When Li0.5V2.5O4 (spinel, slowly cooled) is measured, the unit cell is a = 8.235 Å.
When Ni3Pb2S2 (R-3m, β, shandite, natural specimen, 298 K) is measured, the unit cell is a = 5.576 Å, c = 13.658 Å.
Researchers measured Pb5(PO4)3Cl (P63/m, pyromorphite) and found that its unit cell is a = 9.976 Å, c = 7.351 Å.
When Li2B4O7 (I41cd, diomignite, synthetic) is measured, the unit cell is a = 9.479 Å, c = 10.29 Å.
Researchers measured Zr0.27Fe0.73 (P63/mmc, C36, MgNi2 type, about 73 at% Fe, nominal ZrFe2) and found that its unit cell is a = 4.95 Å, c = 16.12 Å.
When Ca2CrO4(IO3)2 (dietzeite) is measured, the unit cell is a = 10.18 Å, b = 7.31 Å, c = 14.06 Å.
When LiCaGaN2 (monoclinic, 173 K) is measured, the unit cell is a = 5.79 Å, b = 6.969 Å, c = 5.895 Å.
When Cu2S (chalcocite, monoclinic (low form)) is measured, the unit cell is a = 15.22 Å, c = 13.491 Å.